Values from experiment

formula	vacancy migration energy (experimental) [eV]
Al	0.65
Na2S (Fm-3m, antifluorite, below 520 C, for Na)	0.75
Au	0.8
Al (fcc)	0.65